Researchers measured CaCO3 (R-3c, calcite, average coefficient, in the basal plane) and found that its linear thermal expansion coefficient is -3.7 10⁻⁶/K.
When KH2PO4 (mean from transition temperature to 25 C, along c, 123 to 298 K) is measured, the linear thermal expansion coefficient is 39.2 10⁻⁶/K.
Researchers measured Ti (polycrystal, alpha, commercially pure, 273 to 493 K) and found that its linear thermal expansion coefficient is 8.9 10⁻⁶/K.
When C (P63/mmc, graphite, along a) is measured, the linear thermal expansion coefficient is -1.2 10⁻⁶/K.
Researchers measured Rh (fcc, 273 to 373 K) and found that its linear thermal expansion coefficient is 8 10⁻⁶/K.
Researchers measured La2O3 (293 K) and found that its linear thermal expansion coefficient is 10.8 10⁻⁶/K.
When Ti0.512Al0.483Cr0.005 (TiAl alloy with 0.5% Cr) is measured, the linear thermal expansion coefficient is 11.6 10⁻⁶/K.
Researchers measured KI (273 K) and found that its linear thermal expansion coefficient is 41 10⁻⁶/K.
When Fe3Se4 (300 K) is measured, the linear thermal expansion coefficient is 1.85 10⁻⁶/K.
Researchers measured Co0.966W0.034 (90Co-10W by weight, well-annealed, provisional value, 750 K) and found that its linear thermal expansion coefficient is 12.6 10⁻⁶/K.
When C (cubic, 1000 K) is measured, the linear thermal expansion coefficient is 4.4 10⁻⁶/K.
When BaTi2O5 (along c, 900 K) is measured, the linear thermal expansion coefficient is 12.5 10⁻⁶/K.